| formula | Debye temperature [K], experimental |
|---|---|
| K (from heat capacity near T = half theta, calorimetric) | 100 |
| GaP (F-43m, zincblende) | 450 |
| Co (from specific heat at very low temperatures, calorimetric) | 443 |
| Li (elastic) | 366.4 |
| CuSbTe2 | 175 |
| Fe (from low-temperature T^3 heat capacity, calorimetric) | 470 |
| NiSe2 (low-temperature limit, calorimetric) | 297 |
| Cu (from room-temperature elastic constants, elastic, 298 K) | 342 |
| NbN0.835 (45.5 at.% N, calorimetric) | 331 |
| Zn (low-temperature value, T < theta/100, calorimetric) | 310 |
| Ar (solid, from T^3 range at low temperature, calorimetric) | 93 |
| Ag (fcc, calorimetric, 0 K) | 228 |